Experimental results

In the laboratory, Au0.6646Cu0.3354 (293 K) shows a density of 16470 kg/m³. According to lab measurements, CaCO3 (R-3c, calcite) has a density of 2712 kg/m³. According to lab measurements, PbMg0.2267Nb0.4533Ti0.32O3 has a density of 8200 kg/m³. In the laboratory, Nd (293 K) shows a density of 7007 kg/m³. According to lab measurements, W0.752Re0.248 has a density of 19700 kg/m³. According to lab measurements, Fe2.4Ti0.6O4 (titanomagnetite TM60) has a density of 4939 kg/m³. According to lab measurements, CaSO4(H2O)2 (C2/c, gypsum) has a density of 2310 kg/m³. In the laboratory, Au (Fm-3m, fcc, 293 K) shows a density of 19320 kg/m³. According to lab measurements, CaCO3 (calcite, mineral cement in sandstone) has a density of 2721 kg/m³. In the laboratory, Ni (298 K) shows a density of 8902 kg/m³. In the laboratory, Ca4Al6O12(SO4) (I4132, cubic, distorted sodalite type) shows a density of 2607 kg/m³. In the laboratory, Zn(OH)2 (P212121, γ, 293 K) shows a density of 3234 kg/m³. In the laboratory, Cd(NO3)2(H2O)4 (290 K) shows a density of 2455 kg/m³. In the laboratory, Ca4Al2CO9(H2O)11 (AFm, triclinic) shows a density of 2170 kg/m³. According to lab measurements, S (approximate average value, 293 K) has a density of 2100 kg/m³. According to lab measurements, CaSO4(H2O)0.5 (C2, hemihydrate, monoclinic) has a density of 2733 kg/m³.